{"formula": "NaBr (Fm-3m, NaCl structure, for Na, 698 to 973 K)", "source": "measured", "diffusion prefactor D0 [cm²/s]": 0.67}
{"formula": "Si (intrinsic, neutral-vacancy component, for Sb)", "source": "measured", "diffusion prefactor D0 [cm²/s]": 0.214}
{"formula": "MgO (for O, 1363 to 1693 K)", "source": "measured", "diffusion prefactor D0 [cm²/s]": 4.5e-07}
{"formula": "Fe (bcc, interstitial solute, for N)", "source": "measured", "diffusion prefactor D0 [cm²/s]": 0.003}
{"formula": "Ni53Sb47 (P63/mmc, B8_2, for Ni, in the basal plane)", "source": "measured", "diffusion prefactor D0 [cm²/s]": 0.095}
{"formula": "Si (intrinsic, for Sb)", "source": "measured", "diffusion prefactor D0 [cm²/s]": 7.74}
{"formula": "Cr (for V, 1595 to 2041 K)", "source": "measured", "diffusion prefactor D0 [cm²/s]": 381}
{"formula": "Si (extrinsic, P about 1e20 cm-3, inert N2 anneal, for P, along [111], 1273 to 1473 K)", "source": "measured", "diffusion prefactor D0 [cm²/s]": 1.3}
{"formula": "Zr (polycrystal, for U, 1173 to 1338 K)", "source": "measured", "diffusion prefactor D0 [cm²/s]": 0.00057}
{"formula": "Te (for Hg)", "source": "measured", "diffusion prefactor D0 [cm²/s]": 3.4e-05}
{"formula": "CdTe (Te saturated, for Cd, 913 to 1123 K)", "source": "measured", "diffusion prefactor D0 [cm²/s]": 16}
{"formula": "AgCl (for Cl)", "source": "measured", "diffusion prefactor D0 [cm²/s]": 85}
{"formula": "Si (for Bi)", "source": "measured", "diffusion prefactor D0 [cm²/s]": 896}
{"formula": "Si (neutral-defect term of the doping-dependent diffusivity, for P)", "source": "measured", "diffusion prefactor D0 [cm²/s]": 3.85}
{"formula": "Al (Fm-3m, fcc, for Al)", "source": "measured", "diffusion prefactor D0 [cm²/s]": 2}
{"formula": "Si (for Al)", "source": "measured", "diffusion prefactor D0 [cm²/s]": 4.73}
{"formula": "Cu (polycrystal, for W, 1163 to 1306 K)", "source": "measured", "diffusion prefactor D0 [cm²/s]": 1.69}
{"formula": "Cd (for Ag, along c, 473 to 583 K)", "source": "measured", "diffusion prefactor D0 [cm²/s]": 1.41}
{"formula": "AgCl (for Fe)", "source": "measured", "diffusion prefactor D0 [cm²/s]": 15.1}
{"formula": "In0.99Zr0.01O1.505 (for O)", "source": "measured", "diffusion prefactor D0 [cm²/s]": 0.1}
{"formula": "CoO (in air, pO2 = 0.21 atm, undoped, for O)", "source": "measured", "diffusion prefactor D0 [cm²/s]": 50}
{"formula": "Ti (polycrystal, β, 98.94% pure, for Zr, 1193 to 1773 K)", "source": "measured", "diffusion prefactor D0 [cm²/s]": 0.0047}
{"formula": "AgBr (for Ag, 413 to 523 K)", "source": "measured", "diffusion prefactor D0 [cm²/s]": 1.3}
{"formula": "Nb0.8U0.2 (polycrystal, for U, 1823 to 2073 K)", "source": "measured", "diffusion prefactor D0 [cm²/s]": 0.00063}
{"formula": "GaAs (for Ag, 700 to 1250 K)", "source": "measured", "diffusion prefactor D0 [cm²/s]": 0.0004}